Reported measurements

V2O5 (film, orthorhombic) by measurement -> optical gap 2.3 eV
WO3 (4% La-doped photocatalyst) by measurement -> optical gap 2.46 eV
CdS (film, 4 at% Sn-doped, SILAR-grown) by measurement -> optical gap 2.51 eV
CuIn0.71Al0.29Se2 (film) by measurement -> optical gap 1.36 eV
C (amorphous, film, diamond-like carbon, laser-ablated from graphite, 308 nm, 8e8 W/cm2) by measurement -> optical gap 0.3 eV
As2S2Se (amorphous, glass; edge at 15% transmission, 0.178 cm thick (absorption about 8 cm-1), optical transmission, 298 K) by measurement -> optical gap 1.79 eV
NiS2 (pyrite, infrared absorption edge, ambient conditions, 298 K) by measurement -> optical gap 0.4 eV
Si (amorphous, film, hydrogenated a-Si:H, ultra-thin film) by measurement -> optical gap 1.8 eV